By experiment, one obtains for U3O7 (β, 298.15 K) a formation enthalpy of -3430 kJ/mol. Measurements on CaC2 (tetragonal, 298 K) yield a formation enthalpy of -59 kJ/mol. Measurements on XeF2 (solid, 298.15 K) yield a formation enthalpy of -163 kJ/mol. Measurements on K2O3 (298 K) yield a formation enthalpy of -523 kJ/mol. By experiment, one obtains for BaI2 (298 K) a formation enthalpy of -602 kJ/mol. Measurements on CdO (298 K) yield a formation enthalpy of -256 kJ/mol. By experiment, one obtains for KAlSi3O8 (microcline, from the elements, adjusted for consistency with phase equilibria, 298 K) a formation enthalpy of -3970 kJ/mol. Measurements on HgK yield a formation enthalpy of -56 kJ/mol. By experiment, one obtains for Cr2N (298.15 K) a formation enthalpy of -132 kJ/mol. By experiment, one obtains for LiBH4 (Pnma, orthorhombic, 298 K) a formation enthalpy of -185 kJ/mol. By experiment, one obtains for B (amorphous, 298 K) a formation enthalpy of 4.2 kJ/mol. By experiment, one obtains for LiBH4 (298.15 K) a formation enthalpy of -190 kJ/mol. Measurements on CoTiO3 (trigonal, 298 K) yield a formation enthalpy of -1210 kJ/mol. By experiment, one obtains for Na2SeO3(H2O)5 (298.15 K) a formation enthalpy of -2400 kJ/mol. By experiment, one obtains for Na2CO3 (298 K) a formation enthalpy of -1130 kJ/mol. By experiment, one obtains for CaHg2 (298 K) a formation enthalpy of -169 kJ/mol. Measurements on HgO (red form, 298 K) yield a formation enthalpy of -91 kJ/mol. Measurements on CaHPO4 (triclinic) yield a formation enthalpy of -1810 kJ/mol. By experiment, one obtains for OsSi (298 K) a formation enthalpy of -65 kJ/mol.